Laboratory data

composition & method & diffusion prefactor D0 [cm²/s] \\
\hline
Nb (bcc, for O) & experiment & 0.021 \\
CdS (high Cd pressure, via Cd interstitials, for Cd) & experiment & 7e-05 \\